{"formula": "Al (chemical diffusion from 0.5 at.% Si alloy, for Si, 738 to 810 K)", "source": "lab-measured", "activation energy of diffusion [eV]": 1.3}
{"formula": "Si (above about 800 C, for Ga)", "source": "lab-measured", "activation energy of diffusion [eV]": 3.8}
{"formula": "Si (for P, 1223 to 1508 K)", "source": "lab-measured", "activation energy of diffusion [eV]": 3.7}
{"formula": "TiC (for Nb)", "source": "lab-measured", "activation energy of diffusion [eV]": 3.6}
{"formula": "Fe (Fm-3m, fcc, for Ni)", "source": "lab-measured", "activation energy of diffusion [eV]": 2.8}
{"formula": "Si (intrinsic, low As concentration (C < ni), for As)", "source": "lab-measured", "activation energy of diffusion [eV]": 4.1}
{"formula": "Ni (for H, 670 to 1270 K)", "source": "lab-measured", "activation energy of diffusion [eV]": 0.41}
{"formula": "PbF2 (β (cubic), fluorine motion, for F)", "source": "lab-measured", "activation energy of diffusion [eV]": 0.73}
{"formula": "Si (intrinsic diffusion conditions, for P)", "source": "lab-measured", "activation energy of diffusion [eV]": 3.7}
{"formula": "Ge0.7Si0.3 (film, self-diffusion, single-crystalline epitaxial film; Ge and Si values reported similar, for Ge)", "source": "lab-measured", "activation energy of diffusion [eV]": 4}
{"formula": "SiO2 (amorphous, film, excess Si implanted in thermal oxide, for Si, 1323 to 1423 K)", "source": "lab-measured", "activation energy of diffusion [eV]": 4.7}
{"formula": "Mg2SiO4 (olivine, for Ca, 1473 to 1673 K)", "source": "lab-measured", "activation energy of diffusion [eV]": 4.3}
{"formula": "Si (for B)", "source": "lab-measured", "activation energy of diffusion [eV]": 3.5}
{"formula": "AgCl (for Ag, 403 to 673 K)", "source": "lab-measured", "activation energy of diffusion [eV]": 0.98}
{"formula": "Ge (for Ni, 973 to 1148 K)", "source": "lab-measured", "activation energy of diffusion [eV]": 0.91}
{"formula": "Si (positive-defect contribution to intrinsic diffusivity, for Al)", "source": "lab-measured", "activation energy of diffusion [eV]": 4.2}
{"formula": "Si (intrinsic, for Bi)", "source": "lab-measured", "activation energy of diffusion [eV]": 4.1}
{"formula": "Gd2O3 (for O, 1013 to 1273 K)", "source": "lab-measured", "activation energy of diffusion [eV]": 1.2}
{"formula": "MgO (Fm-3m, rocksalt, undoped, for Mg)", "source": "lab-measured", "activation energy of diffusion [eV]": 3.2}
{"formula": "LaF3 (for F, 273 to 503 K)", "source": "lab-measured", "activation energy of diffusion [eV]": 0.5}
{"formula": "Si (intrinsic diffusivity, low B concentration, for B)", "source": "lab-measured", "activation energy of diffusion [eV]": 3.5}
{"formula": "SiO2 (amorphous, silica glass, molecular oxygen, for O2, 973 to 1373 K)", "source": "lab-measured", "activation energy of diffusion [eV]": 1}
{"formula": "PdH0.76 (α', fcc metal lattice, for H, 200 to 333 K)", "source": "lab-measured", "activation energy of diffusion [eV]": 0.22}
{"formula": "SiC (α, n-type, for B, 2073 to 2523 K)", "source": "lab-measured", "activation energy of diffusion [eV]": 5.6}
{"formula": "Tl (Im-3m, bcc, for Tl)", "source": "lab-measured", "activation energy of diffusion [eV]": 0.87}
{"formula": "TiAl (γ, for Ti)", "source": "lab-measured", "activation energy of diffusion [eV]": 2.6}
{"formula": "Cu (vacancy mechanism, annealed crystal, for Cu)", "source": "lab-measured", "activation energy of diffusion [eV]": 2.2}
{"formula": "GaAs (Ga + 0.1% Zn source, surface concentration 7-8e17 cm-3, for Zn, 1173 to 1273 K)", "source": "lab-measured", "activation energy of diffusion [eV]": 1.9}
{"formula": "Fe (γ, for Fe)", "source": "lab-measured", "activation energy of diffusion [eV]": 2.9}
{"formula": "Fe (dilute, paramagnetic range below 911 C, for Mn, 1033 to 1184 K)", "source": "lab-measured", "activation energy of diffusion [eV]": 2.3}
{"formula": "Fe2O3 (α, includes thermal vacancy formation, for Fe)", "source": "lab-measured", "activation energy of diffusion [eV]": 4.9}
{"formula": "Ni (for Au, 1173 to 1373 K)", "source": "lab-measured", "activation energy of diffusion [eV]": 2.8}